Values from experiment

Be3Al2Si6O18 (P6/mcc, at 589 nm, beryl, colourless, in the basal plane) by measurement -> refractive index 1.5684
Ge (film, infrared transparent range) by measurement -> refractive index 4
LiTaO3 (ordinary index n0, in the basal plane) by measurement -> refractive index 2.176
ZnFe2(SO4)4(H2O)14 (at 589 nm, lishizhenite, middle principal value) by measurement -> refractive index 1.568
ZnSe (film, at 633 nm) by measurement -> refractive index 2.541
TiO2 (film) by measurement -> refractive index 2.4
ZnSe (at 532 nm) by measurement -> refractive index 2.6797
CdCl2(H2O)2.5 (at 589 nm, monoclinic, biaxial crystal) by measurement -> refractive index 1.6513
(NaSiAlO4)2(H2O) (at 589 nm, orthorhombic, greatest principal value) by measurement -> refractive index 1.508
CdTe (ceramic, at 1500 nm, 293 K) by measurement -> refractive index 2.7394
Tl2Zn(SeO4)2(H2O)6 (at 589 nm, least principal value) by measurement -> refractive index 1.6414